YTiO3 is a semiconductor with a band gap of 1.0 eV. With a band gap of around 2.6 eV, yttrium orthoferrite is a semiconductor.